When KH2AsO4 (for H) is measured, the activation energy of ionic conduction is 0.66 eV.

When Ce0.82Dy0.155Sr0.025O2 (ceramic, grain conductivity, sintered at 1250 C, oxygen-deficient, for O, 523 to 773 K) is measured, the activation energy of ionic conduction is 0.87 eV.